Values from experiment

As measured, SrF2 (270 K) is found to have a linear thermal expansion coefficient of 17.5 10⁻⁶/K.

As measured, CaCO3 (R-3c, calcite, in the basal plane, 273 K) is found to have a linear thermal expansion coefficient of -5.75 10⁻⁶/K.

La0.82Sr0.16Mn0.7Ni0.3O3 was studied experimentally, and its linear thermal expansion coefficient equals 11.4 10⁻⁶/K.

As measured, NbB (Cmcm, δ, CrB type) is found to have a linear thermal expansion coefficient of 12.9 10⁻⁶/K.

As measured, Cd (polycrystal, 113 K) is found to have a linear thermal expansion coefficient of 27.4 10⁻⁶/K.

As measured, S (293 to 313 K) is found to have a linear thermal expansion coefficient of 64 10⁻⁶/K.

As measured, UN (318 to 1273 K) is found to have a linear thermal expansion coefficient of 8.61 10⁻⁶/K.

As measured, Tl (500 K) is found to have a linear thermal expansion coefficient of 32 10⁻⁶/K.

As measured, SiO2 (amorphous, silica glass, 298 K) is found to have a linear thermal expansion coefficient of 0.6 10⁻⁶/K.

As measured, Au (annealed, 273 to 373 K) is found to have a linear thermal expansion coefficient of 14.6 10⁻⁶/K.

As measured, MgAl2O4 (ceramic, spinel, 293 to 1773 K) is found to have a linear thermal expansion coefficient of 9 10⁻⁶/K.

As measured, Ti (polycrystal, commercially pure, ASTM grade 3, 198 to 293 K) is found to have a linear thermal expansion coefficient of 7.9 10⁻⁶/K.

CdTe (cubic) was studied experimentally, and its linear thermal expansion coefficient equals 5 10⁻⁶/K.

CsZr2(PO4)3 (R-3c, rhombohedral, NaZr2(PO4)3 type, average linear coefficient, 293 to 1273 K) was studied experimentally, and its linear thermal expansion coefficient equals 0.4 10⁻⁶/K.

As measured, Gd (averaged over directions, 1000 K) is found to have a linear thermal expansion coefficient of 11.2 10⁻⁶/K.

As measured, I (polycrystal, 273 to 373 K) is found to have a linear thermal expansion coefficient of 87 10⁻⁶/K.